composition	formation enthalpy (measured) [kcal/mol]
Al2Se3 (298 K)	-135
BaBr2 (298 K)	-180.38
LiHg3	-26.8
KAlSi2O6 (leucite, 298 K)	-721.7
TiO2 (I41/amd, anatase, 298 K)	-224.6
Al2O3 (298 K)	-393.3
CoF2 (P42/mnm, rutile, 298 K)	-165.4
Hg(CNO)2 (fulminate)	64.5
As2S5 (amorphous, 298 K)	-34.76
Mg2SiO4 (forsterite, 298 K)	-508.1
MgI2 (298 K)	-87.5
FeCl3 (291 K)	-96.4
U(SO4)2 (298 K)	-563
CaSiO3 (amorphous, glass, 291 K)	-377.9
KOH (298 K)	-103.5
Rb2O4	-135
PbCl2 (298 K)	-85.9
Pb4SO7 (298 K)	-388.8
CsF (298 K)	-128
NiBr2 (R-3m, CdCl2 type, 298 K)	-51.8
RuSi2 (298 K)	-16
CoSi2 (Fm-3m, CaF2 type, 298 K)	-23.6
NH4HSO4	-244.6
Sr3N2 (298 K)	-93.5